## Cs2KScCl6 (Fm-3m, elpasolite)
Lab-measured results
unit cell: a = 10.873 Å

## (NH4)3Ga2(PO4)3 (monoclinic)
Lab-measured results
unit cell: b = 10.301 Å

## Rh (Fm-3m, fcc)
Lab-measured results
unit cell: a = 3.78 Å

## Ba10(ReO5)6Cl2 (P63cm, apatite)
Lab-measured results
unit cell: a = 10.926 Å

## Sr0.98AlEu0.02Si4N7 (α, orthorhombic)
Lab-measured results
unit cell: a = 11.705 Å

## Cd0.4Zn0.6S (film, cubic, nanocrystalline, about 2 nm crystallites, single broad peak)
Lab-measured results
unit cell: a = 5.537 Å

## Ni75Al19Nb6 (Pm-3m, L1_2, homogenized and aged, 293 K)
Lab-measured results
unit cell: a = 3.596 Å

## Zn70Mg11Sm19 ((Zn,Mg)4RE type, hexagonal)
Lab-measured results
unit cell: a = 14.3 Å, c = 14.1 Å